Measured properties

According to lab measurements, B2O3 (P3121, for B-O) has a bond length of 1.368 Å.
According to lab measurements, KNO3 (Pnma, niter, mean of 9 distances, for K-O) has a bond length of 2.886 Å.
In the laboratory, MoOCl3 (monoclinic, terminal oxygen, for Mo-O) shows a bond length of 1.6 Å.
In the laboratory, W0.6N (P63, film, δ_H^IV, for N-N) shows a bond length of 1.67 Å.
In the laboratory, YBa2Cu3O7 (orthorhombic, chain Cu(1)-O(1) bond, for Cu-O) shows a bond length of 1.94 Å.
According to lab measurements, CuSO4(H2O)5 (water 3, H2, for O-H) has a bond length of 1 Å.
According to lab measurements, LaN (for La-N) has a bond length of 2.65 Å.
According to lab measurements, Ca1.83Si8.34Al3.66N16 (α'-sialon, average over seven N neighbours, for Ca-N) has a bond length of 2.53 Å.
In the laboratory, K2Mo8O16 (Mo(1)-Mo(2'), regular clusters, for Mo-Mo) shows a bond length of 2.596 Å.
In the laboratory, RbMnCl3(H2O)2 (β, water H2O(1), second H, for O-H) shows a bond length of 0.9 Å.
According to lab measurements, HgO (for Hg-O) has a bond length of 2.03 Å.
According to lab measurements, AgMo6Te6 (C2/m, shortest, within Mo3 triangle, for Mo-Mo) has a bond length of 2.661 Å.
According to lab measurements, PtTe2 (CdX2 type (layered), for Pt-Te) has a bond length of 2.676 Å.
According to lab measurements, V2O5 (Pmmn, orthorhombic, shortest of six unequal V-O distances, for V-O) has a bond length of 1.59 Å.
In the laboratory, Li (P63/mmc, hcp, for Li-Li, 78 K) shows a bond length of 3.11 Å.
In the laboratory, NH4SO3F (Pnma, S-O(2), no thermal-motion correction, for S-O) shows a bond length of 1.443 Å.